Reported measurements

Experiments find that Pb2SiO4 has a heat of fusion of 12.8 kcal/mol.
Experiments find that Y (hexagonal) has a heat of fusion of 2.7 kcal/mol.